Reported measurements

By experiment, one obtains for Na2SiO3 (at 589 nm, orthorhombic, greatest principal value) a refractive index of 1.51.

By experiment, one obtains for CaSi2O5(H2O)2 (at 589 nm, nekoite, mean index) a refractive index of 1.535.